formula	refractive index (experimental)
Se (monoclinic, middle principal value)	2.8